Experimental results

- CaF2 (average over range, 273 to 303 K): heat capacity (lab-measured) 16 cal/(mol K)
- NiSe1.143 (298 K): heat capacity (lab-measured) 13.162 cal/(mol K)
- Na2SO4 (III, metastable phase, 298.15 K): heat capacity (lab-measured) 30.9 cal/(mol K)
- GeO2 (298 K): heat capacity (lab-measured) 12.45 cal/(mol K)